composition & method & elastic constant C14 [GPa] \\
\hline
SiO2 (α-quartz, 298 K) & experiment & -18 \\